Values from experiment

Measurements on Ni0.3Zn0.7Fe2O4 (Fd-3m, spinel, approximate, crystallite size about 40 nm) yield a Curie temperature of 100 °C.